Measurements on Ca (standard atomisation enthalpy) yield a cohesive energy of 178 kJ/mol. Measurements on Ir (fcc, atomisation enthalpy at 298 K, 298 K) yield a cohesive energy of 627.6 kJ/mol. Measurements on Pt (fcc, atomisation enthalpy at 298 K, 298 K) yield a cohesive energy of 564 kJ/mol. Measurements on Sm (0 K) yield a cohesive energy of 206 kJ/mol. Measurements on Zr (enthalpy of atomization at 25 C, 298 K) yield a cohesive energy of 611 kJ/mol. Measurements on K yield a cohesive energy of 90.1 kJ/mol. By experiment, one obtains for Yb (enthalpy of atomisation at 298 K, from standard state, 298 K) a cohesive energy of 152.09 kJ/mol. Measurements on Yb (sublimation enthalpy to atoms at 298 K, 298 K) yield a cohesive energy of 152.09 kJ/mol. Measurements on Hf (hexagonal, standard enthalpy of atomization at 298 K, 298 K) yield a cohesive energy of 619.2 kJ/mol. Measurements on Au (standard enthalpy of atomisation) yield a cohesive energy of 369 kJ/mol. By experiment, one obtains for Zr (atomization enthalpy at 298 K, 298 K) a cohesive energy of 611 kJ/mol. Measurements on Te (standard enthalpy of atomization at 298 K, 298 K) yield a cohesive energy of 197 kJ/mol. Measurements on TiO (enthalpy of atomisation at 298.15 K, 298.15 K) yield a cohesive energy of 1238.8 kJ/mol. Measurements on Ge (standard atomisation enthalpy) yield a cohesive energy of 377 kJ/mol. Measurements on Ho (atomization enthalpy at 298 K, not 0 K, 298 K) yield a cohesive energy of 300.6 kJ/mol. By experiment, one obtains for Cr (standard enthalpy of atomization) a cohesive energy of 398 kJ/mol. By experiment, one obtains for Ni (enthalpy of formation of monatomic gas at 298 K, 298 K) a cohesive energy of 429.3 kJ/mol. Measurements on C (diamond) yield a cohesive energy of 715 kJ/mol. Measurements on Zn (enthalpy of atomisation at 298 K, 298 K) yield a cohesive energy of 130.5 kJ/mol. By experiment, one obtains for Cr (standard atomisation enthalpy) a cohesive energy of 398 kJ/mol. Measurements on Mo (atomization enthalpy of standard state, 298 K) yield a cohesive energy of 658.1 kJ/mol. By experiment, one obtains for B (heat of atomization) a cohesive energy of 563 kJ/mol. Measurements on Mn (sublimation enthalpy to atoms at 298 K, 298 K) yield a cohesive energy of 283.3 kJ/mol. Measurements on Cs (sublimation enthalpy to monatomic gas at 298 K, 298 K) yield a cohesive energy of 76.1 kJ/mol. By experiment, one obtains for SnO2 (enthalpy of atomisation at 298.15 K, 298.15 K) a cohesive energy of 1381.1 kJ/mol. By experiment, one obtains for MgO (enthalpy of atomization) a cohesive energy of 1000 kJ/mol. By experiment, one obtains for Fe (sublimation enthalpy) a cohesive energy of 413 kJ/mol. By experiment, one obtains for C (enthalpy of atomization at 298.15 K, 298.15 K) a cohesive energy of 716.7 kJ/mol. Measurements on NiSe yield a cohesive energy of 728 kJ/mol. Measurements on Rb (standard enthalpy of atomisation, not 0 K, 298 K) yield a cohesive energy of 82 kJ/mol. Measurements on Fe yield a cohesive energy of 402 kJ/mol. By experiment, one obtains for Ba (atomization enthalpy at 0 K, 0 K) a cohesive energy of 183 kJ/mol.